Reported measurements

KBr (NaCl type, 298 K) | experimental | formation enthalpy -93.7 kcal/mol
P (α, white, relative to red phosphorus, 298 K) | experimental | formation enthalpy 4.17 kcal/mol
Sb2O3 (291 K) | experimental | formation enthalpy -165.4 kcal/mol
Ta2Si (tetragonal) | experimental | formation enthalpy -30.7 kcal/mol